Experimental results

- Y3Al5O12 (garnet, undoped): thermal conductivity (experimental) 10.1 W/(m K)
- TiNbAlC (211 MAX phase, 1300 K): thermal conductivity (experimental) 24 W/(m K)
- ZnO (approximate, gel combustion synthesis, 1073 K): thermal conductivity (experimental) 9.4 W/(m K)
- Ta (273 K): thermal conductivity (experimental) 57 W/(m K)
- Al2O3 (ceramic, 99.5% Al2O3, 673 K): thermal conductivity (experimental) 12.1 W/(m K)
- Ti0.915Nb0.085O2 (I41/amd, film, anatase, 300 nm polycrystalline sputtered film, through-thickness, sputtered in pure Ar, electrical conductivity 1.6e5 S/m): thermal conductivity (experimental) 4.3 W/(m K)
- Sn (white β-tin, 293 K): thermal conductivity (experimental) 62.8 W/(m K)
- SiC (ceramic, hot pressed, 298 K): thermal conductivity (experimental) 80 W/(m K)
- C (diamond, type IIa, approximate peak value, 80 K): thermal conductivity (experimental) 15000 W/(m K)
- KAl2(AlSi3O10)(OH)2 (muscovite, natural mica, perpendicular to cleavage, along c): thermal conductivity (experimental) 0.669 W/(m K)
- BeO (ceramic, refractory ceramic, 1673 K): thermal conductivity (experimental) 16 W/(m K)
- Cu (288 K): thermal conductivity (experimental) 418.4 W/(m K)
- S (rhombic, 273 K): thermal conductivity (experimental) 0.303 W/(m K)
- Zr (polycrystal, 573.2 K): thermal conductivity (experimental) 21 W/(m K)
- SiO2 (quartz, in the basal plane): thermal conductivity (experimental) 6.18 W/(m K)
- Cu (73 K): thermal conductivity (experimental) 537 W/(m K)
- Al (99.99% purity, 298 K): thermal conductivity (experimental) 244 W/(m K)
- CeFe4P12 (polycrystal, filled skutterudite, total, hot-pressed, 99% dense, p-type, 300 K): thermal conductivity (experimental) 14 W/(m K)
- H2O (ice, 253 K): thermal conductivity (experimental) 2.442 W/(m K)
- Mg (99.6% pure, 573.15 K): thermal conductivity (experimental) 131.42 W/(m K)
- NH4H2PO4 (along c, 298 K): thermal conductivity (experimental) 0.71162 W/(m K)
- SiC (ceramic, sintered, 298 K): thermal conductivity (experimental) 190 W/(m K)
- PbTe (p-type, 0.1 at.% Na, 573 K): thermal conductivity (experimental) 1.37 W/(m K)
- ZnAl2O4 (ceramic, 97.0% dense): thermal conductivity (experimental) 27.3 W/(m K)
- Ti4AlN3 (ceramic): thermal conductivity (experimental) 12 W/(m K)
- BaFe12O19 (ceramic, sintered magnet, 296 K): thermal conductivity (experimental) 3 W/(m K)
- (La0.2Ce0.2Nd0.2Sm0.2Eu0.2)2Zr2O7: thermal conductivity (experimental) 2.06 W/(m K)
- Si (Fd-3m, 300 K): thermal conductivity (experimental) 140 W/(m K)
- Sn (I41/amd, β, 103 K): thermal conductivity (experimental) 80.8 W/(m K)
- Cu (573 K): thermal conductivity (experimental) 372 W/(m K)
- WC (polycrystal, influenced by direct radiation transmission, 1773 K): thermal conductivity (experimental) 50 W/(m K)
- Ti: thermal conductivity (experimental) 19.9 W/(m K)